## BaTi0.98Ge0.02O3 (P4mm, ceramic, tetragonal perovskite)
Measured results
unit cell: a = 3.995 Å, c = 4.036 Å

## Tb (P63/mmc, hcp)
Measured results
unit cell: a = 3.599 Å, c = 5.696 Å

## LaZn11 (I41/amd, powder, BaCd11 type)
Measured results
unit cell: a = 10.68 Å, c = 6.87 Å

## LiInS2 (annealed, rose-coloured)
Measured results
unit cell: c = 6.484 Å

## NbC (face-centred cubic)
Measured results
unit cell: a = 4.458 Å

## UTa2O8 (orthorhombic U3O8 type)
Measured results
unit cell: a = 6.41 Å, b = 11.1 Å, c = 3.95 Å

## K2MnF6 (P63mc, hexagonal)
Measured results
unit cell: c = 9.33 Å

## FeTa2O6 (P42/mnm, tapiolite)
Measured results
unit cell: a = 4.75 Å, c = 9.26 Å